Measured properties

- Hg (body-centred tetragonal, phase obtained after pressure, for Hg-Hg, 77 K): bond length (measured) 2.825 Å
- Gd (P63/mmc, hcp, for Gd-Gd): bond length (measured) 3.56 Å
- Y3Fe5O12 (Ia-3d, garnet, tetrahedral site, for Fe-O): bond length (measured) 1.866 Å
- HoOBr (P4/nmm, PbFCl type, for Ho-O): bond length (measured) 2.326 Å
- In2O3 (Ia-3, bixbyite, In(2) d site, longest of three pairs, for In-O): bond length (measured) 2.23 Å
- DyMn2O5 (Mn3+ site, square pyramid, shortest bond, for Mn-O): bond length (measured) 1.911 Å
- Al2BeO4 (chrysoberyl, mean over octahedral Al1 site, for Al-O): bond length (measured) 1.89 Å
- La0.33Ca0.33Sr0.34MnO3 (I4/mcm, powder, tetragonal perovskite, four shorter in-plane bonds, for Mn-O): bond length (measured) 1.909 Å
- Gd2(MoO4)3 (β, orthorhombic ferroelectric, average, approximate, for Mo-O): bond length (measured) 1.75 Å
- SnF4 (ZrCl4 type, shortest of the inequivalent bonds, for Sn-F): bond length (measured) 1.874 Å
- SO2(NH2)2 (Fdd2, orthorhombic, for S-N): bond length (measured) 1.6 Å
- K2Co(NCS)4(H2O)3 (P21212, for Co-N): bond length (measured) 1.96 Å